Experimental results

Measurements on Cu2CdGeS4 (incongruent (peritectic)) yield a melting point of 1009 °C.
Measurements on TaC yield a melting point of 3880 °C.
By experiment, one obtains for Rh a melting point of 1959 °C.
Measurements on AlN (approximate) yield a melting point of 2800 °C.
Measurements on SiBrI3 yield a melting point of 53 °C.
By experiment, one obtains for CrSb (hexagonal) a melting point of 1110 °C.
By experiment, one obtains for NbO2 (approximate) a melting point of 1910 °C.
By experiment, one obtains for LiNH2 (approximate) a melting point of 374 °C.
Measurements on Bi (rhomboedrisch) yield a melting point of 271 °C.
Measurements on S (monoclinic) yield a melting point of 119.1 °C.
Measurements on Tl4SiSe4 yield a melting point of 384 °C.
By experiment, one obtains for TaBr4 (orthorhombic) a melting point of 392 °C.